ZnS (unclamped, at 10 kHz, along a, 77 K) was studied experimentally, and its static permittivity equals 8.14.
HgSe (10^4-10^6 Hz, 298 K) was studied experimentally, and its static permittivity equals 25.6.
As measured, C (Fd-3m, diamond, bulk) is found to have a static permittivity of 5.68.
As measured, Ba3.9Nd9.4Ti18O54 (ceramic, at microwave frequency, hot-pressed) is found to have a static permittivity of 88.
Ag3AsS3 (R3c, proustite, along c, 295 K) was studied experimentally, and its static permittivity equals 21.4.
S (100 Hz to 1 kHz, along a, 298 K) was studied experimentally, and its static permittivity equals 3.75.
As measured, Ge (cubic, at 10 kHz, 298 K) is found to have a static permittivity of 15.7.
PbSe (Fm-3m, cubic) was studied experimentally, and its static permittivity equals 250.
CaSO4(H2O)2 (gypsum, radio frequency, along c) was studied experimentally, and its static permittivity equals 5.4.
As measured, TiO2 (film, reactively sputtered, 100-200 nm thick) is found to have a static permittivity of 60.
Ta2O5 was studied experimentally, and its static permittivity equals 25.
Ba4Sm7.33Eu2Ti18O54 (ceramic, at microwave frequency) was studied experimentally, and its static permittivity equals 76.4.